Reported measurements

Task: give the experimental result for Pt (at 10600 nm, listed for 9-11 um band).
Answer: reflectance 95.6 %

Task: give the experimental result for FeTiO3 (R-3, at 540 nm, ilmenite, maximum).
Answer: reflectance 20 %

Task: give the experimental result for Pd (at 12000 nm, polished, near-normal incidence).
Answer: reflectance 96.5 %

Task: give the experimental result for Hg6Si2O7 (at 580 nm, edgarbaileyite).
Answer: reflectance 14.2 %